| composition | unit cell, measured |
|---|---|
| Na2FePO4F (orthorhombic) | a = 5.22 Å, b = 13.854 Å, c = 11.779 Å |